Laboratory data

- Cu0.992Sn0.008 (polycrystal, for Cu, 1005 to 1145 K): activation energy of diffusion (experimental) 180 kJ/mol